Values from experiment

Co (P63/mmc, hcp, 0 K) | experimental | saturation magnetisation 1.806 T